Reported measurements

CaWO4 (tetragonal, Hill average of single-crystal elastic constants, 293 K) | lab-measured | longitudinal speed of sound 4.616 km/s